Reported measurements

composition & method & Young's modulus [GPa] \\
\hline
Fe (bcc) & experiment & 209.9 \\
Al2O3 (polycrystal, commercial alumina fibre, 298 K) & experiment & 380 \\